Experimental results

Experiments find that Nb2N (hexagonal) has a Vickers hardness of 1720 kgf/mm².
Experiments find that AlN (hexagonal) has a Vickers hardness of 1200 kgf/mm².
Experiment gives B4C (approximate) a Vickers hardness of 4000 kgf/mm².
Experiment gives H2O (polycrystal, ice, glacier ice core, 235 m depth, horizontal section, within grains, 260 K) a Vickers hardness of 5 kgf/mm².
Experiment gives Cr0.36Al0.64N (film, 50 g load, arc-evaporated coating on cemented carbide, 298 K) a Vickers hardness of 3170 kgf/mm².
Experiments find that W (polycrystal, chemical vapour deposited, up to 99.79% dense) has a Vickers hardness of 419 kgf/mm².
Experiments find that AlN (hexagonal, inclusion in steel) has a Vickers hardness of 856 kgf/mm².
Experiment gives Cr2O3 (film, suspension-HVOF sprayed coating, about 2.5% porosity, 0.3 kgf load, 298 K) a Vickers hardness of 1400 kgf/mm².
Experiment gives KBr (Fm-3m, NaCl-type) a Vickers hardness of 11 kgf/mm².
Experiment gives CaF2 (fluorite) a Vickers hardness of 265 kgf/mm².
Experiments find that Ti27.4Al12.2Zr1.5Nb10.3N48.6 (Fm-3m, film, NaCl type, arc ion plated on high-speed steel, -150 V bias) has a Vickers hardness of 3050 kgf/mm².
Experiments find that Ni3Al (powder, rapidly solidified, without Ti and B additions) has a Vickers hardness of 363 kgf/mm².
Experiment gives Al2O3 (ceramic, high-alumina bioceramic, grain size 3-6 um) a Vickers hardness of 2300 kgf/mm².
Experiment gives Zr0.97Y0.06O2.03 (ceramic, tetragonal, TZP, 3 mol% Y2O3, 0.2-0.4 um grains) a Vickers hardness of 1200 kgf/mm².
Experiment gives TiC (HV1, average value) a Vickers hardness of 3500 kgf/mm².
Experiment gives Al2O3 ((1012) face) a Vickers hardness of 2177 kgf/mm².
Experiment gives Ni0.75W0.25 (amorphous, film, as-electrodeposited) a Vickers hardness of 770 kgf/mm².
Experiment gives ZrC (298 K) a Vickers hardness of 2600 kgf/mm².
Experiments find that Pt0.826Rh0.174 (annealed) has a Vickers hardness of 65 kgf/mm².
Experiments find that Mg (polycrystal, extruded) has a Vickers hardness of 57 kgf/mm².
Experiment gives WSi2 (tetragonal, microhardness, 50 g load) a Vickers hardness of 1090 kgf/mm².
Experiments find that Nd (as cast, 293 K) has a Vickers hardness of 35 kgf/mm².
Experiment gives Mo2C (cph (L'_3), 100 g load) a Vickers hardness of 1610 kgf/mm².
Experiments find that CuFeSe2 (I-42d, eskebornite, 100 g load) has a Vickers hardness of 116 kgf/mm².
Experiment gives CrSi2 (HV 0.10 (100 gf load)) a Vickers hardness of 1150 kgf/mm².
Experiments find that Nb60Mo20Si20 (amorphous, melt-quenched ribbon, 100 g load) has a Vickers hardness of 895 kgf/mm².
Experiments find that CuFeS2 (chalcopyrite, natural mineral, 100 g load) has a Vickers hardness of 194 kgf/mm².
Experiments find that UB4 has a Vickers hardness of 2500 kgf/mm².
Experiments find that PuZn2 (Fd-3m, Cu2Mg type) has a Vickers hardness of 390 kgf/mm².
Experiments find that Al3Nb (I4/mmm, polycrystal, D0_22, grains in multiphase alloy, under 1 at.% Ni dissolved) has a Vickers hardness of 724 kgf/mm².
Experiment gives MoSi2 (HV 0.10 (100 gf load)) a Vickers hardness of 1290 kgf/mm².
Experiment gives FeV2O4 (Fd-3m, spinel, approximate, inclusion in steel) a Vickers hardness of 930 kgf/mm².